Laboratory data

CdS (hexagonal, adiabatic, 300 K) was studied experimentally, and its elastic constant C11 equals 84.32 GPa.